## Cr2(MoO4)3 (orthorhombic Sc2(WO4)3 type, along a, 673 to 973 K)
Experimental results
linear thermal expansion coefficient: -0.72 10⁻⁶/K

## W (1000 K)
Experimental results
linear thermal expansion coefficient: 5.04 10⁻⁶/K

## Pu (δ', body-centered tetragonal, 725 to 753 K)
Experimental results
linear thermal expansion coefficient: -65.6 10⁻⁶/K

## NaBr (Fm-3m, NaCl structure, 200 K)
Experimental results
linear thermal expansion coefficient: 37.4 10⁻⁶/K